Yb₂Ni₁₂P₇
Band gap: 0 eV

YbB₆
Band gap: 0.3 eV